Researchers measured SrZn5 (SrZn5 type, oP24) and found that its unit cell is a = 13.15 Å, b = 5.32 Å, c = 6.72 Å.

When Rb10(H2O)20Cd4Te(SnTe4)4 (203 K) is measured, the unit cell is a = 16.1 Å.

When K2SO4 (arcanite, orthorhombic) is measured, the unit cell is a = 5.772 Å, b = 10.072 Å, c = 7.483 Å.

Researchers measured (NH4)3FeF6 (Fm-3m, (NH4)3AlF6 type) and found that its unit cell is a = 9.2 Å.

When HoCo4B (P6/mmm, CeCo4B type, 298 K) is measured, the unit cell is c = 6.873 Å.

When (NH4)2SO4 (K2SO4 type, 298 K) is measured, the unit cell is a = 7.729 Å, b = 10.56 Å, c = 5.951 Å.

When La2PbSe4 (cubic) is measured, the unit cell is a = 9.106 Å.

When YCo3 (R-3m, powder, PuNi3 type) is measured, the unit cell is a = 5.004 Å, c = 24.36 Å.

Researchers measured TlPbAs2SbS6 (jentschite, monoclinic) and found that its unit cell is a = 8.096 Å.

When Fe3O4 is measured, the unit cell is a = 8.396 Å.

When TlAg3S2 is measured, the unit cell is a = 8.15 Å, b = 8.79 Å, c = 7.03 Å.

When Ba3P2 (I-43d, powder, anti-Ce2S3 type (defect Th3P4)) is measured, the unit cell is a = 9.775 Å.

When Ca4NdO(BO3)3 is measured, the unit cell is a = 8.131 Å, b = 16.056 Å, c = 3.593 Å.

When BaIrO3 (I4/mcm, powder, 3C perovskite, high-pressure phase synthesised at 25 GPa, retained at ambient pressure) is measured, the unit cell is a = 5.704 Å, c = 8.092 Å.

When Na2OsF6 (powder, β, orthorhombic) is measured, the unit cell is a = 5.8 Å, b = 4.5 Å, c = 10.14 Å.

Researchers measured Ga2Se3 (F-43m, α, defect zincblende) and found that its unit cell is a = 5.43 Å.

Researchers measured GeSe0.7Te0.3 (cubic, 755 K) and found that its unit cell is a = 5.83 Å.

Researchers measured NbGe2 (P6222, CrSi2 type) and found that its unit cell is c = 6.781 Å.

Researchers measured C60 (1D-O orthorhombic polymer, Pmnn setting, polymerised at 1.2 GPa, 573 K) and found that its unit cell is a = 9.098 Å, b = 9.831 Å, c = 14.72 Å.

Researchers measured CsBH4 (rock-salt, 298 K) and found that its unit cell is a = 7.419 Å.

Researchers measured Na2Sr2Al2(PO4)F9 (bøggildite, monoclinic) and found that its unit cell is c = 18.52 Å.

Researchers measured H2O (ice V, 98 K) and found that its unit cell is a = 9.22 Å, b = 7.54 Å, c = 10.35 Å.

Researchers measured VO2 (P42/nmc, A, tetragonal) and found that its unit cell is a = 8.44 Å, c = 7.68 Å.

When Ru (P63/mmc, hcp, 293 K) is measured, the unit cell is a = 2.698 Å, c = 4.273 Å.

Researchers measured B (beta-tetragonal) and found that its unit cell is a = 10.14 Å.

Researchers measured PbSc0.5Nb0.5O3 (perovskite, 298 K) and found that its unit cell is a = 4.083 Å.

When U (Im-3m, γ, A2, high-temperature phase) is measured, the unit cell is a = 3.524 Å.

When VOBr (FeOCl type, 78 K) is measured, the unit cell is a = 3.772 Å, b = 8.377 Å, c = 3.401 Å.

When Mn (fcc) is measured, the unit cell is a = 3.86 Å.

Researchers measured Pr6Si4S17 (triclinic) and found that its unit cell is a = 8.902 Å, b = 9.934 Å, c = 14.206 Å.

Researchers measured AuBa2Y0.6Ca0.4Cu2O7 (powder, Au-1212, nominal composition, average cell without superstructure doubling) and found that its unit cell is b = 3.842 Å.

When CdCe (Pm-3m, CsCl type, 298 K) is measured, the unit cell is a = 3.855 Å.